Band gap
- NaF: 11.5 eV
- Na2W4O13: 3.1 eV
- Na2BaSnS4: 3.27 eV
- Na2Ga2GeS6: 3.29 eV